Measured properties

Ti70Nb25V5 (polycrystal, homogenized 1400 C and quenched) | experimental | superconducting temperature 7.7 K
KRbCsC60 | experimental | superconducting temperature 29 K
Ta3Sn (Pm-3n, A15) | experimental | superconducting temperature 8.35 K
YRe2 | experimental | superconducting temperature 1.8 K
TmRh4B4 (oC108 (LuRh4B4 type)) | experimental | superconducting temperature 5.4 K
Ta10Mo5W30Re35Ru20 (P42/mnm, σ) | experimental | superconducting temperature 4.87 K
Nb0.9965H0.0035 (H dissolved in Nb) | experimental | superconducting temperature 9.25 K
Ag7O8F (clathrate) | experimental | superconducting temperature 0.3 K
YBa2Cu3O7 (onset) | experimental | superconducting temperature 95 K
SN (polymeric (SN)x, approximate) | experimental | superconducting temperature 0.25 K
Zr0.92Rh0.08 (β-Zr) | experimental | superconducting temperature 6.5 K
KC8 | experimental | superconducting temperature 0.14 K
Bi2Sr2CaCu2O8 (2212, zero resistance, annealed in oxygen) | experimental | superconducting temperature 81.5 K
Ca4Al2O6Fe2P2 (42622 type, maximum Tc) | experimental | superconducting temperature 17 K
La1.85Sr0.15CuO4 (approximate) | experimental | superconducting temperature 40 K
V3Ir (Pm-3n, A15, composition may be off stoichiometry) | experimental | superconducting temperature 1.71 K
TaSe2 (2H) | experimental | superconducting temperature 0.2 K
Nb3Ga (Pm-3n, A15) | experimental | superconducting temperature 20 K
La0.75Al0.25 (amorphous, splat-cooled glass) | experimental | superconducting temperature 3.436 K
AgTe3 (cubic) | experimental | superconducting temperature 2.6 K
Nb0.666Zr0.334 (nominal 33 wt% Zr) | experimental | superconducting temperature 11.5 K
CsBi0.53C4 (α, sample dependent, some samples not superconducting) | experimental | superconducting temperature 4.05 K
Mo3Ru (Pm-3n, A15, highest reported, composition may deviate from 3:1) | experimental | superconducting temperature 10.6 K
HgMg (Pm-3m, B2, CsCl type) | experimental | superconducting temperature 1.4 K